Experimental results

Gd2O3 (298.15 K) | experimental | formation enthalpy -1820 kJ/mol
Fe2O3 (haematite, 298 K) | experimental | formation enthalpy -822 kJ/mol
Al2Cu (θ) | experimental | formation enthalpy -40 kJ/mol
Pt0.1Ni0.9 (solid solution from solid elements, 298 K) | experimental | formation enthalpy -2.7 kJ/mol
FeCl3 (298 K) | experimental | formation enthalpy -401 kJ/mol
Ir2Pu (298 K) | experimental | formation enthalpy -195 kJ/mol
BeF2 (298 K) | experimental | formation enthalpy -1050 kJ/mol
K2MoCl6 (298 K) | experimental | formation enthalpy -1480 kJ/mol
Mg(OH)2 (trigonal) | experimental | formation enthalpy -925 kJ/mol
Al2SiO5 (kyanite, 298 K) | experimental | formation enthalpy -2590 kJ/mol
NaNO2 (body-centered orthorhombic) | experimental | formation enthalpy -359 kJ/mol
ReO3 | experimental | formation enthalpy -605 kJ/mol